Band gap
- Ba3GeTeS4: 2.5 eV
- tellurium: 0.33 eV
- lanthanum copper oxytelluride (LaCuOTe): 2.31 eV
- dilanthanum tritelluride (La2Te3): 1.4 eV